Values from experiment

- Tl (hcp): linear thermal expansion coefficient (measured) 29.9 10⁻⁶/K
- NaAlSi3O8 (albite, along normal to (010), 293 to 773 K): linear thermal expansion coefficient (measured) 4.4 10⁻⁶/K
- CaF2 (polycrystal, Irtran 3, 298 to 573 K): linear thermal expansion coefficient (measured) 20 10⁻⁶/K
- SiO2 (polycrystal, quartz, 150 K): linear thermal expansion coefficient (measured) 7.8 10⁻⁶/K
- Au (183 K): linear thermal expansion coefficient (measured) 13.3 10⁻⁶/K
- Ga2O3 (β, mean, below room temperature, along [100]): linear thermal expansion coefficient (measured) 1.8 10⁻⁶/K
- RbCl (Fm-3m, NaCl structure, 600 K): linear thermal expansion coefficient (measured) 46.5 10⁻⁶/K
- Sb (average over crystal axes, 800 K): linear thermal expansion coefficient (measured) 11.8 10⁻⁶/K
- BaZr0.7Ce0.2Y0.1O3 (oxygen-deficient, dry Ar, cooling 1 K/min, 1023 to 1273 K): linear thermal expansion coefficient (measured) 9.3 10⁻⁶/K
- Si (300 K): linear thermal expansion coefficient (measured) 2.618 10⁻⁶/K
- W (Im-3m, bcc): linear thermal expansion coefficient (measured) 4.32 10⁻⁶/K
- SiC (F-43m, β, 3C, sphalerite, 300 K): linear thermal expansion coefficient (measured) 2.9 10⁻⁶/K